formula	unit cell (measured)
Nd6WO12 (tetragonal)	a = 5.47 Å, c = 5.44 Å